Experimental results

Q: What cohesive energy has been measured for Ti (atomization enthalpy at 0 K, 0 K)?
A: 467 kJ/mol.

Q: What cohesive energy has been measured for Al (heat of sublimation at 25 C, 298 K)?
A: 321.9 kJ/mol.

Q: What cohesive energy has been measured for Y (enthalpy of formation of monatomic gas at 298 K, 298 K)?
A: 423 kJ/mol.

Task: give the experimental result for In (atomisation enthalpy at 298 K, 298 K).
Answer: cohesive energy 243.3 kJ/mol

Q: What cohesive energy has been measured for Tl (atomization enthalpy at 0 K, 0 K)?
A: 182 kJ/mol.

Q: What cohesive energy has been measured for Co (atomisation enthalpy at 298 K, 298 K)?
A: 427 kJ/mol.

Q: What cohesive energy has been measured for Cr (standard enthalpy of atomization at 298 K, 298 K)?
A: 397 kJ/mol.

Task: give the experimental result for Pd (standard atomisation enthalpy at 298 K, 298 K).
Answer: cohesive energy 377 kJ/mol